GeFe2O4 is a semiconductor with a bandgap of approximately 2.3 eV.

The bandgap in FeS amounts to 0.1 eV.